Eg(Cu2BaSiSe4) = 2.62 eV.

The band gap of BaGe3 is 0 eV, as it is metallic.